Experimental results

[experimental] YbBiPt (F-43m, half-Heusler, spin-density-wave type): Néel temperature = 0.4 K